Reported measurements

compound, source, band gap [eV]
"AlN (P63mc, wurtzite, 300 K)", experimental, 6.0
"HfO2 (film, lower of two thresholds, film likely of mixed phases, photoconductivity threshold, 298 K)", experimental, 5.6
BiCuSO (approximate), experimental, 1.07
InAs, experimental, 0.42
InSb, experimental, 0.24
CuInSe2 (literature value), experimental, 1.01
CuAlGeSe4, experimental, 2.25
"Mg0.02Zn0.98O (P63mc, film, wurtzite)", experimental, 3.29
Al2Se3 (hexagonal), experimental, 3.1
"CdGeAs2 (I-42d, chalcopyrite, thermal gap, extrapolated to 0 K, Hall effect, 0 K)", experimental, 0.67
"VO2 (insulating phase, below metal-insulator transition)", experimental, 0.6
"BaCuSeF (P4/nmm, bulk, undoped, 298 K)", experimental, 3.0
"ZrS2 (film, indirect, ALD-grown film)", experimental, 1.82
"ZnSiP2 (I-42d, pseudodirect, possibly indirect or defect-related; E perpendicular to c, absorption, 300 K)", experimental, 2.07
"AlSb (F-43m, zincblende)", experimental, 1.62
"Te (hexagonal, direct, 300 K)", experimental, 0.32